{"formula": "Fe2O3 (maghemite)", "source": "measured", "band gap [eV]": 2.0}
{"formula": "Fe2O3 (n-type)", "source": "measured", "band gap [eV]": 2.2}
{"formula": "CuCl (γ)", "source": "measured", "band gap [eV]": 3.39}
{"formula": "CaSnO3 (Pnma, orthorhombic perovskite)", "source": "measured", "band gap [eV]": 4.4}
{"formula": "Pb7Sb8S19 (heteromorphite)", "source": "measured", "band gap [eV]": 1.4}
{"formula": "Al0.3Ga0.2In0.5P (film, direct, nominal composition, from Franz-Keldysh oscillations, photoreflectance)", "source": "measured", "band gap [eV]": 2.29}
{"formula": "CuGa0.75In0.25Se2", "source": "measured", "band gap [eV]": 1.46}
{"formula": "TiO2 (rutile)", "source": "measured", "band gap [eV]": 3.1}
{"formula": "CuWO4", "source": "measured", "band gap [eV]": 2.25}
{"formula": "InAs (F-43m, zinc-blende, direct, 300 K)", "source": "measured", "band gap [eV]": 0.35}
{"formula": "CdSe (P63mc, wurtzite, low temperature, from exciton series limit, exciton magneto-absorption)", "source": "measured", "band gap [eV]": 1.84}
{"formula": "ZnSnSb2 (F-43m, sphalerite, 298 K)", "source": "measured", "band gap [eV]": 0.4}